Experimental results

- UAlCo (P-62m, Fe2P type, per formula unit, modified Curie-Weiss fit, for U): effective paramagnetic moment (measured) 0.8 μB